Measured properties

Dy2O3 (cubic, 298 K) | measured | standard entropy 150 J/(mol K)
Tl2CO3 (298 K) | measured | standard entropy 159 J/(mol K)
FeCr2O4 (chromite, 298.15 K) | measured | standard entropy 142 J/(mol K)
MgSiO3 (clinoenstatite, 298.15 K) | measured | standard entropy 68 J/(mol K)
MnAs (298.15 K) | measured | standard entropy 77 J/(mol K)
ZnSb (Pbca, 298 K) | measured | standard entropy 90 J/(mol K)
PbI2 (298 K) | measured | standard entropy 177 J/(mol K)
Cd(OH)2 (298 K) | measured | standard entropy 95 J/(mol K)
NH4ScF4 (298 K) | measured | standard entropy 151 J/(mol K)
Ge (marked uncertain, 298 K) | measured | standard entropy 31 J/(mol K)
Ag2SeO4 (298.15 K) | measured | standard entropy 202 J/(mol K)
KIO3 (298 K) | measured | standard entropy 152 J/(mol K)
AgI (iodargyrite, 298 K) | measured | standard entropy 116 J/(mol K)
SrF2 (cubic) | measured | standard entropy 82 J/(mol K)
CaSO4 (soluble β, 298.15 K) | measured | standard entropy 108 J/(mol K)
Cd (298 K) | measured | standard entropy 52 J/(mol K)